Experimental results

According to lab measurements, Rh has a melting point of 1970 °C. In the laboratory, Bi2Te2Se (n-type) shows a melting point of 585 °C. In the laboratory, Zn3B4O9 (triclinic) shows a melting point of 980 °C. According to lab measurements, Li2SO4 has a melting point of 853 °C.